Reported measurements

Researchers measured PuC2 (I4/mmm, CaC2 type) and found that its unit cell is a = 3.63 Å, c = 6.094 Å.